Laboratory data

formula	unit cell (experimental)
Na2UBr6 (P-3m1, powder)	a = 12.44 Å, c = 6.67 Å
FeZn13 (ξ, monoclinic)	b = 7.61 Å, c = 5.1 Å
LaGaO3 (orthorhombic perovskite)	a = 5.52 Å, b = 5.49 Å, c = 7.77 Å
Se4.7S3.3 (α-selenium type)	a = 8.74 Å, b = 9.1 Å, c = 11.32 Å
CdF2 (Fm-3m, fluorite type)	a = 5.39 Å
H2O (Pn-3m, ice VII, data reduced to 1 atm, 110 K)	a = 3.43 Å
HoP5O14 (type I, high-pressure form)	a = 12.86 Å, b = 8.82 Å, c = 8.7 Å
Cu1.10Sn0.70Cr1.30S3.90 (cubic)	a = 10.1 Å
CuWO4 (distorted wolframite)	a = 4.7 Å, b = 5.84 Å, c = 4.88 Å
SrSn(PO4)2 (298 K)	a = 16.67 Å, b = 5.22 Å, c = 8.1 Å
PbFe3(PO4)2(OH)5(H2O) (kintoreite, natural sample with minor Zn, Cu, Ba, As, S)	a = 7.33 Å, c = 16.9 Å
Ho6Mn23H23	a = 12.85 Å
Ba0.75Ca0.25TiO3 (P4mm, ceramic, tetragonal perovskite, sintered at 1450 C)	a = 3.96 Å, c = 4 Å
YbNi7B3 (I41/amd, 298 K)	c = 15.55 Å
BP (F-43m, sphalerite, low-temperature, 298 K)	a = 4.54 Å
FeSi2 (tetragonal)	a = 2.68 Å, c = 5.18 Å